Values from experiment

formula	density (experimental) [g/cm³]
Cu5FeS4 (bornite, orthorhombic)	5.08
Cs6C60 (powder, bcc)	3.08
Pa (α, body-centered tetragonal)	15.37
NiAs (nickeline)	7.784